EuRu4Sb12
Band gap: 0 eV

B4Ru4Sc
Band gap: 0 eV